Reported measurements

CuCr2Se3Br by measurement -> Curie-Weiss temperature 345 K